Experimental results

formula	linear thermal expansion coefficient (lab-measured) [10⁻⁶/K]
Si3N4 (ceramic, hot-pressed, typical value)	2.5
(Nd0.2Sm0.2Eu0.2Y0.2Yb0.2)4Al2O9 (300 to 1473 K)	7
MgO (293 to 1273 K)	14
Zn2SiO4 (ceramic, 293 to 1273 K)	3.2
ThO2 (ceramic, not stated whether mean up to T, 1273 K)	9.4
Pt0.9Ir0.1 (83.15 to 273.15 K)	7.7
PbS (Fm-3m, rock salt, 100 K)	18
Cd (along c, 173 to 213 K)	57
SiC (ceramic, sintered SSiC, 293 to 1273 K)	4.1
KI (75 K)	28
Fe2B (tetragonal, 473 to 873 K)	7.8
Sn (423 K)	27